Values from experiment

Cu2HgGeS4 (high-temperature orthorhombic) by measurement -> unit cell b = 6.555 Å
Ba3ZnTa2O9 (ceramic, sintered 1550 C, 2 h) by measurement -> unit cell a = 5.787 Å, c = 7.088 Å
Mn3O4 (I41/amd, hausmannite, 293 K) by measurement -> unit cell a = 8.136 Å, c = 9.422 Å
K2Hg3Ge2S8 (orthorhombic) by measurement -> unit cell b = 9.551 Å
ZrRu2 (P63/mmc, C14) by measurement -> unit cell a = 5.131 Å, c = 8.49 Å
ZrH2 (tetragonal, body-centred tetragonal cell, 298 K) by measurement -> unit cell a = 3.519 Å
ZnFe2O4 (Fd-3m, film, cubic spinel, as-sputtered in 8 mTorr O2, nanocrystalline, strained) by measurement -> unit cell a = 8.55 Å
NiCr2O4 (Fd-3m, powder, spinel) by measurement -> unit cell a = 8.299 Å
Fe2O3 (maghemite (γ), inverse spinel) by measurement -> unit cell a = 8.35 Å
NiFe1.55Al0.45O4 (annealed) by measurement -> unit cell a = 8.277 Å
HoAl3 (R-3m, powder, HoAl3 type) by measurement -> unit cell a = 6.059 Å, c = 35.86 Å
TmFeZn8O11 (P63/mmc, (1,8)-type) by measurement -> unit cell a = 3.301 Å, c = 53.42 Å
BiFeO3 (powder, 15 h milled and sintered, in multiphase mixture) by measurement -> unit cell a = 5.577 Å
V3B2 (P4/mbm, U3Si2 type) by measurement -> unit cell a = 5.746 Å, c = 3.032 Å
KCaF3 (perovskite) by measurement -> unit cell a = 8.742 Å
Cs11O3Rb7 (183 K) by measurement -> unit cell a = 32.281 Å, b = 21.877 Å, c = 9.025 Å
ZrP (Fm-3m, NaCl type) by measurement -> unit cell a = 5.27 Å
Mg2B2O5 (suanite, natural mineral, trace Mn) by measurement -> unit cell a = 12.319 Å, b = 3.121 Å, c = 9.21 Å
Li2O (Fm-3m, fluorite) by measurement -> unit cell a = 4.62 Å
Ti72.0Fe18.9Cr7.1Ni2.0 (Im-3m, polycrystal, β-Ti, bcc, as-cast arc-melted alloy) by measurement -> unit cell a = 3.138 Å
PdCu3 (P4mm, nielsenite, tetragonal) by measurement -> unit cell a = 3.712 Å, c = 25.62 Å
ZrRu2 (hexagonal) by measurement -> unit cell a = 5.141 Å, c = 8.507 Å
Sr6Al2Sb6 (orthorhombic) by measurement -> unit cell c = 13.501 Å
Cu5FeS4 (bornite, low-temperature tetragonal form) by measurement -> unit cell a = 10.94 Å, c = 21.88 Å
YbFeZn7O10 (R-3m, (1,7)-type) by measurement -> unit cell a = 3.307 Å, c = 72.19 Å
Ag1.25Al11O17.125 (P63/mmc, β-alumina, ion-exchanged) by measurement -> unit cell c = 22.488 Å
CsHgBr3 (perovskite, cubic or pseudocubic cell) by measurement -> unit cell a = 5.78 Å
OsO2 (powder, tetragonal) by measurement -> unit cell a = 4.497 Å, c = 3.182 Å
Ba2YIrO6 (Fm-3m) by measurement -> unit cell a = 8.35 Å
CsCl (Fm-3m, β, NaCl type) by measurement -> unit cell a = 6.94 Å
CoFe2O4 (Fd-3m, spinel, 298 K) by measurement -> unit cell a = 8.38 Å
Ca3Eu(PO4)3 (I-43d, powder, eulytite) by measurement -> unit cell a = 9.867 Å